Values from experiment

- Rh (low-temperature limit, calorimetric): Debye temperature (lab-measured) 512 K
- Sn (α (grey tin)): Debye temperature (lab-measured) 220 K